Values from experiment

Measurements on SrSmCo2O6 (double perovskite, oxygen-deficient (O6-delta), wide-range average, may include chemical expansion, 298 to 1123 K) yield a linear thermal expansion coefficient of 22.6 10⁻⁶/K. Measurements on SiC (ceramic, sintered and HIPed, Al sintering aid) yield a linear thermal expansion coefficient of 4.1 10⁻⁶/K. Measurements on SiO2 (β2 tridymite, mean from 25 °C, range spans phase transitions, 298 to 436 K) yield a linear thermal expansion coefficient of 31.9 10⁻⁶/K. By experiment, one obtains for TiO2 (P42/mnm, rutile, along a, 298 to 1873 K) a linear thermal expansion coefficient of 8.9 10⁻⁶/K. By experiment, one obtains for Bi (133 to 290 K) a linear thermal expansion coefficient of 12.97 10⁻⁶/K. Measurements on W (100 K) yield a linear thermal expansion coefficient of 2.7 10⁻⁶/K. By experiment, one obtains for Ti (α, along c, 273 to 973 K) a linear thermal expansion coefficient of 12 10⁻⁶/K. Measurements on BN (ceramic, α (hexagonal)) yield a linear thermal expansion coefficient of 2.7 10⁻⁶/K. Measurements on Fe4N (291 to 659 K) yield a linear thermal expansion coefficient of 7.9 10⁻⁶/K. Measurements on SiC (CVD material, 223 to 373 K) yield a linear thermal expansion coefficient of 2.4 10⁻⁶/K. By experiment, one obtains for V2O5 (orthorhombic, axis setting with b = 4.37 A, along a, 300 K) a linear thermal expansion coefficient of -2.3 10⁻⁶/K. Measurements on Mn3Zn0.41Ag0.41N (antiperovskite, antiferromagnetic phase, below 220 K) yield a linear thermal expansion coefficient of 2.31 10⁻⁶/K.